Experimental results

formula & method & diffusion prefactor D0 [cm²/s] \\
\hline
Mg2SiO4 (MgSiO3 buffered, for Mg, along [010], 1373 to 1658 K) & experiment & 0.353 \\
Ni (0-0.9 at.% Ti, for Ti, 1373 to 1573 K) & experiment & 0.86 \\
CdSe (saturated Cd pressure, for Cd, 873 to 1173 K) & experiment & 0.063 \\
Zn0.998Cu0.002 (for Zn, in the basal plane) & experiment & 3.2 \\
Ce (δ, for Co, 1003 to 1048 K) & experiment & 0.0012 \\
Pd0.94V0.06 (for T) & experiment & 0.0028 \\
SiO2 (amorphous, oxygen gas diffusion, for O, 1073 to 1323 K) & experiment & 0.00027 \\
Ti (polycrystal, β, first term (A1) of two-exponential fit, for Mo, 1173 to 1923 K) & experiment & 20 \\
Si (low dopant concentration, for B) & experiment & 5.1 \\
NiO (Fm-3m, rock salt, for Ni) & experiment & 0.048 \\
Al (for Pb, 777 to 876 K) & experiment & 50 \\
Ni (for Cu) & experiment & 0.61 \\
Si (for P) & experiment & 3.85 \\
Pb (for Pb) & experiment & 0.89 \\
Sc2O3 (for O, 1373 to 1573 K) & experiment & 0.000772 \\
Al (wrought Al, for Si, 723 to 873 K) & experiment & 0.6 \\